Laboratory data

## KBH4 (F-43m, cubic, 298 K)
Measured results
formation enthalpy: -227 kJ/mol